Reported measurements

Researchers measured Ge0.97Mn0.03Te (polycrystal, 1e+21 carriers per cm³, rhombohedral, 298 K) and found that its hole mobility is 28.19 cm²/(V s).